Experiments find that W (enthalpy of atomisation) has a cohesive energy of 851 kJ/mol.
Experiment gives B (standard enthalpy of atomization, not 0 K, 298 K) a cohesive energy of 560 kJ/mol.
Experiments find that Cd (enthalpy of atomisation) has a cohesive energy of 111.8 kJ/mol.
Experiments find that Os (enthalpy of atomisation at 298 K, not 0 K, 298 K) has a cohesive energy of 787 kJ/mol.